## C (given for graphite or diamond alike, 0 K)
Measured results
cohesive energy: 7.36 eV per atom

## Ge
Measured results
cohesive energy: 3.98 eV per atom

## Ge (Fd-3m, diamond)
Measured results
cohesive energy: 3.9 eV per atom